Q: What unit cell has been measured for Ba(Yb0.5Ta0.5)O3 (perovskite, (NH4)3FeF6 structure)?
A: a = 8.39 Å.

Q: What unit cell has been measured for CsSnI3 (P4/mbm, β, tetragonal, phase stable between 351 and 426 K)?
A: a = 8.772 Å, c = 6.261 Å.

Q: What unit cell has been measured for Sc0.99Er0.01VO4 (I41/amd, powder)?
A: a = 6.784 Å, c = 6.135 Å.

Q: What unit cell has been measured for PbUF6 (D0_6)?
A: a = 4.19 Å, c = 7.35 Å.

Task: give the experimental result for TiAl (P4/mmm, γ, L1_0, face-centred tetragonal cell).
Answer: unit cell a = 4.005 Å, c = 4.07 Å

Q: What unit cell has been measured for Ti0.5Pt0.5O2 (powder, orthorhombic CaCl2 type)?
A: a = 4.506 Å, b = 4.6 Å, c = 3.065 Å.

Task: give the experimental result for Zr0.3Rh0.7 (Pm-3m, Cu3Au type, quenched from 1000 C).
Answer: unit cell a = 3.923 Å

Task: give the experimental result for Na2Cu2TeO6.
Answer: unit cell a = 5.706 Å, b = 8.675 Å, c = 5.938 Å